Experiment gives Ba3Mg2Fe24O41 (P63/mmc, Z-type hexaferrite, 0 K) a saturation moment per atom of 0.343 μB.
Experiments find that Tb6Mn23 (in applied field of 21 kOe, 4.2 K) has a saturation moment per atom of 1.69 μB.
Experiments find that Ni0.7Au0.3 (quenched solid solution, from saturation magnetisation extrapolated to 0 K, 0 K) has a saturation moment per atom of 0.27 μB.
Experiment gives Tb3Fe27.0Cr2.0 (3:29 structure, 300 K) a saturation moment per atom of 0.688 μB.
Experiments find that CoFe2O4 (spinel, flux-grown bulk crystal, partially inverse spinel, 10 K) has a saturation moment per atom of 0.521 μB.
Experiments find that Pt0.9913Fe0.0087 has a saturation moment per atom of 0.0541 μB.
Experiment gives PuP (Fm-3m, NaCl type, extrapolated to 0 K) a saturation moment per atom of 0.385 μB.
Experiment gives YCo (amorphous, film, 4.2 K) a saturation moment per atom of 0.3 μB.
Experiment gives Mn0.632Mg0.522Fe1.846O4.0023 (ceramic, extrapolated to 0 K from 77-293 K, 0 K) a saturation moment per atom of 0.401 μB.
Experiments find that Ho0.8Gd0.2Al2 (4.2 K) has a saturation moment per atom of 2.92 μB.
Experiment gives Fe (saturation moment at absolute zero, 0 K) a saturation moment per atom of 2.22 μB.
Experiments find that MnIn0.2Cr1.8S4 (Fd-3m, spinel, at 10 kOe, 4.2 K) has a saturation moment per atom of 0.164 μB.
Experiment gives SmIr2 (Fd-3m, cubic Laves) a saturation moment per atom of 0.08 μB.
Experiment gives Fe (bcc, extrapolated to 0 K, 0 K) a saturation moment per atom of 2.219 μB.
Experiments find that Ni0.80Fe0.20 (Fm-3m, fcc (A1)) has a saturation moment per atom of 1.02 μB.
Experiment gives NiMn2O4 (spinel) a saturation moment per atom of 0.25 μB.
Experiment gives Rh2CoSn (in 7 kOe, 77 K) a saturation moment per atom of 0.412 μB.
Experiment gives Ho2Co7B3 (at 4 T, 4 K) a saturation moment per atom of 0.983 μB.
Experiment gives Nd3Fe27.0V2.0H4.0 (C2/m, powder, 298 K) a saturation moment per atom of 1.46 μB.
Experiments find that Ni0.4Zn0.6Fe2O4 (Fd-3m, ceramic, spinel, from magnetisation near 5 kOe) has a saturation moment per atom of 0.39 μB.
Experiments find that MnAu2 (tetragonal, field-induced ferromagnetic state, extrapolated to infinite field and 0 K, 0 K) has a saturation moment per atom of 1.16 μB.
Experiment gives Ba2Mn2Fe12O22 (Y-type hexaferrite, 0 K) a saturation moment per atom of 0.279 μB.
Experiment gives BiMnO3 (film, on SrTiO3, grown at 0.2 mbar oxygen, 5 K) a saturation moment per atom of 0.556 μB.
Experiments find that MnAs (P63/mmc, NiAs type) has a saturation moment per atom of 1.7 μB.
Experiment gives Ni2MnSb (Fm-3m, L2_1) a saturation moment per atom of 0.88 μB.
Experiment gives NdFeNi4 a saturation moment per atom of 0.895 μB.
Experiment gives HoMn2 (Fd-3m, C15, extrapolated to infinite field, 4.2 K) a saturation moment per atom of 2.13 μB.
Experiments find that VPt3 (Pm-3m, Cu3Au type, atomically ordered) has a saturation moment per atom of 0.0253 μB.
Experiment gives Ni0.4Zn0.6Fe2O4 (Fd-3m, spinel, inversion parameter 0.2) a saturation moment per atom of 0.743 μB.
Experiments find that Tb (P63/mmc, hcp, 0 K) has a saturation moment per atom of 9.34 μB.
Experiment gives EuFe4Sb12 (Im-3, filled skutterudite, at 6 T, 2 K) a saturation moment per atom of 0.251 μB.
Experiment gives NiFe2O4 (Fd-3m, inverse spinel, saturation at absolute zero) a saturation moment per atom of 0.321 μB.